Experimental results

## ZnS (Cleartran grade, 298 K)
Experimental results
linear thermal expansion coefficient: 7.9 10⁻⁶/K

## Al2O3 (ceramic, 99.5% Al2O3, 298 to 573 K)
Experimental results
linear thermal expansion coefficient: 6 10⁻⁶/K

## Y3Al5O12 (Ia-3d, garnet)
Experimental results
linear thermal expansion coefficient: 9.1 10⁻⁶/K

## CaHfO3 (orthorhombic, 298 to 773 K)
Experimental results
linear thermal expansion coefficient: 6.12 10⁻⁶/K

## Zn (approximate value)
Experimental results
linear thermal expansion coefficient: 32 10⁻⁶/K

## In0.998Pb0.002 (in the basal plane, 100 K)
Experimental results
linear thermal expansion coefficient: 30 10⁻⁶/K

## Ag (273 to 1073 K)
Experimental results
linear thermal expansion coefficient: 22.1 10⁻⁶/K

## Cu0.706Zn0.294 (70/30 brass)
Experimental results
linear thermal expansion coefficient: 19.9 10⁻⁶/K

## Be (in the basal plane, 291 to 593 K)
Experimental results
linear thermal expansion coefficient: 15.4 10⁻⁶/K

## Na (mean linear, 273 to 373 K)
Experimental results
linear thermal expansion coefficient: 71 10⁻⁶/K

## Si3N4 (ceramic)
Experimental results
linear thermal expansion coefficient: 4 10⁻⁶/K

## LaCo0.6Ni0.4O3 (oxygen-nonstoichiometric (3-δ), may include chemical expansion, 298 to 1173 K)
Experimental results
linear thermal expansion coefficient: 17.2 10⁻⁶/K

## SiC (approximate, 298 K)
Experimental results
linear thermal expansion coefficient: 3 10⁻⁶/K

## (ZrO2)0.92(Y2O3)0.08 (ceramic, 300 to 1273 K)
Experimental results
linear thermal expansion coefficient: 10 10⁻⁶/K

## Ga (298 K)
Experimental results
linear thermal expansion coefficient: 19.7 10⁻⁶/K

## (NH4)2SO4 (mascagnite, along a, 298 K)
Experimental results
linear thermal expansion coefficient: 32.7 10⁻⁶/K